Si (donor, interstitial, ion-implanted, annealed 670 C, for Na) by measurement -> defect level below the conduction band 0.032 eV
GaN (acceptor, DLTS activation energy, tentative attribution, 1 MeV electron-irradiated n-type, for N interstitial) by measurement -> defect level below the conduction band 0.9 eV
Si (n-type, P-doped Czochralski, after rapid thermal processing, for Co-B complex) by measurement -> defect level below the conduction band 0.26 eV
CaGa2S4 (2+ ground state, optical photoionization threshold, for Eu, 300 K) by measurement -> defect level below the conduction band 2.35 eV